compound, source, activation energy of diffusion [kcal/mol]
"Al (for Mg, 668 to 850 K)", measured, 28.6
"Ag (for Xe, 773 to 1073 K)", measured, 37.5
Cu (for Au), measured, 49.7
"Al0.42Co0.58 (polycrystal, for Co, 1273 to 1473 K)", measured, 85
"Fe (polycrystal, γ, for Ni)", measured, 67
"Cu (chemical diffusion, 0.1% Co, for Co, 1073 to 1346 K)", measured, 51
"Nb (polycrystal, for Sn, 2123 to 2663 K)", measured, 78.9
"Ti (Im-3m, polycrystal, β, for Sc, 1213 to 1863 K)", measured, 32.4